Measured properties

InSb (linear extrapolation to 0 K, approximate, 0 K) | measured | optical gap 0.2 eV
Nb2O5 (amorphous, film, anodic film on niobium, Mott-Davis non-direct optical gap, approximate) | measured | optical gap 3.0 eV
Bi2Te3 (approximate value, indirect edge, optical transmission, in the basal plane, 300 K) | measured | optical gap 0.1 eV
SnS (film, herzenbergite, orthorhombic, indirect, annealed evaporated film, optical absorption) | measured | optical gap 1.4 eV